Researchers measured Pb (approximate value) and found that its superconducting temperature is 7.2 K.

When Nb3Ge (amorphous, approximate value) is measured, the superconducting temperature is 3.9 K.

Researchers measured ScCu (Pm-3m, CsCl type) and found that its superconducting temperature is 0.47 K.

When Eu1.4Ba1.6Cu3O7.18 (tetragonal 1-2-3, onset) is measured, the superconducting temperature is 43 K.

When Nb3Al (Pm-3n, A15, before irradiation) is measured, the superconducting temperature is 16 K.

Researchers measured URu2Si2 and found that its superconducting temperature is 1.4 K.

Researchers measured Pb (average of SRM 767 devices, T76 scale) and found that its superconducting temperature is 7.2003 K.

Researchers measured HgBa2CuO4 (nominal oxygen content) and found that its superconducting temperature is 94 K.

When Bi2Sr2Ca2Cu3O10 (approximate) is measured, the superconducting temperature is 110 K.

Researchers measured TmIr4B4 (CeCo4B4 type) and found that its superconducting temperature is 1.5 K.

Researchers measured Nb (film, evaporated contact layer) and found that its superconducting temperature is 8.9 K.

Researchers measured Ti0.15Tc0.85 (I-43m, polycrystal, α-Mn, annealed at 1500 C) and found that its superconducting temperature is 7.9 K.

Researchers measured Y2Ba4Cu7O15 (Y-247, single chains fully oxygenated) and found that its superconducting temperature is 92 K.

Researchers measured BaPb0.75Sb0.25O3 (ceramic, tetragonal perovskite) and found that its superconducting temperature is 3.5 K.

When HfMo2 (C-36) is measured, the superconducting temperature is 0.07 K.

When Ta2C is measured, the superconducting temperature is 3.26 K.

When YBa1.5La0.5Cu3O7 (tetragonal, nominal O7) is measured, the superconducting temperature is 38 K.

Researchers measured B0.1Si0.9V3 and found that its superconducting temperature is 15.8 K.

Researchers measured UPt3 (hexagonal, upper of two superconducting transitions) and found that its superconducting temperature is 0.5 K.

Researchers measured V3Au (Pm-3n, A-15, ordered by low-temperature anneals) and found that its superconducting temperature is 3.22 K.

When Mo3Si (Pm-3n, A15, highest reported, composition may deviate from 3:1) is measured, the superconducting temperature is 1.7 K.

When NbN (Fm-3m, film, B1, CVD film on carbon fibre) is measured, the superconducting temperature is 16.4 K.

Researchers measured URu2Si2 and found that its superconducting temperature is 1.37 K.

When YS (approximate value) is measured, the superconducting temperature is 2.8 K.

Researchers measured Mo3Ge and found that its superconducting temperature is 1.4 K.

When Bi2.11Sr1.89CuO6 (Bi-2201, oxygen excess of unstated delta) is measured, the superconducting temperature is 8.5 K.

Researchers measured Tc and found that its superconducting temperature is 7.77 K.

Researchers measured CuS (B18) and found that its superconducting temperature is 1.62 K.

When C0.9N0.1Sr2CuO5.35 (powder, M-1201 type, tetragonal, onset, nominal starting composition, small superconducting fraction) is measured, the superconducting temperature is 13 K.

Researchers measured La0.99Gd0.01 (approximate value) and found that its superconducting temperature is 1 K.

When Tl2Ba2CaCu2O8 (film) is measured, the superconducting temperature is 97 K.

When Nb0.49N0.51 (nitrided wire) is measured, the superconducting temperature is 15.7 K.